Values from experiment

Experiment gives TbFeO3 (orthoferrite, weak net moment) a saturation magnetisation of 0.0137 T.
Experiment gives Y3Fe5O12 (polycrystal, garnet, porosity 1.7%, 298 K) a saturation magnetisation of 0.176 T.
Experiment gives CrO2 (powder, acicular recording particles) a saturation magnetisation of 0.503 T.
Experiments find that NiFe2O4 (Fd-3m, inverse spinel, 0 K) has a saturation magnetisation of 0.35 T.
Experiments find that Fe3O4 (Fd-3m, film, inverse spinel, typical value, evaporated or sputtered) has a saturation magnetisation of 0.503 T.
Experiment gives EuO (5 K) a saturation magnetisation of 2.37 T.
Experiments find that BaFe12O19 (293 K) has a saturation magnetisation of 0.465 T.
Experiment gives Fe2O3 (film, γ (maghemite), 10 nm epitaxial film on MgO (001), field in plane, 300 K) a saturation magnetisation of 0.339 T.
Experiment gives Fe0.562Ni0.438 (45 wt% Ni, saturation flux density) a saturation magnetisation of 1.6 T.
Experiments find that Fe (soft iron) has a saturation magnetisation of 2.15 T.
Experiments find that Fe2O3 (Fd-3m, γ (spinel)) has a saturation magnetisation of 0.52 T.
Experiment gives Fe (99.9% pure, 300 K) a saturation magnetisation of 2.16 T.